composition, source, thermal conductivity [W/(cm K)]
"PtSb2 (total, 25% from carriers; 1-5e17 cm-3 electrically active impurities, 300 K)", lab-measured, 0.4
"Al (purity at least 99.9%, 1 K)", lab-measured, 7.8
Pt (1100 K), lab-measured, 0.76
Si (300 K), lab-measured, 1.313